Reported measurements

According to lab measurements, ReCl5 (fit below 150 K) has a Curie-Weiss temperature of -164 K.